By experiment, one obtains for LuFe10V2 a Curie temperature of 483 K.